Experiment gives CdSe (hexagonal, in the basal plane, 298 K) a hole mass of 0.45 m_e.

Experiments find that ZnO (P63mc, wurtzite) has a hole mass of 0.59 m_e.